formula, source, thermal conductivity [W/(cm K)]
"C (diamond, type I, 273.2 K)", measured, 9.9
GaN, measured, 2.3
"HgSe (F-43m, zincblende, 300 K)", measured, 0.016
"Hf (hcp, 673 K)", measured, 0.21
Ga (4.2 K), measured, 24
"La (α, 298 K)", measured, 0.13
"Si (Fd-3m, diamond, 300 K)", measured, 1.4
"GaN (film, 6.3e+16 carriers per cm³, n-type, HVPE film on sapphire, 300 K)", measured, 1.8
"InAs (F-43m, zincblende)", measured, 0.26
"LiYF4 (in the basal plane, 300 K)", measured, 0.053
"GaAs (cubic, 300 K)", measured, 0.44
"Si (film, polycrystalline, n+ doped, resistivity 0.85 mohm cm, 300 K)", measured, 0.24
"ZnSnAs2 (I-42d, chalcopyrite, ordered phase, p-type)", measured, 0.12
"Pt0.7976Ir0.2024 (polycrystal, annealed)", measured, 0.17
Al2O3 (α), measured, 0.2
Ge (77 K), measured, 2